Values from experiment

- Cu1.94Mg1.06Ba6Sn4S16 (cubic): unit cell (experimental) a = 14.56 Å